compound & method & elastic constant C12 [GPa] \\
\hline
NH4Al(SO4)2(H2O)12 (298 K) & experiment & 10.8 \\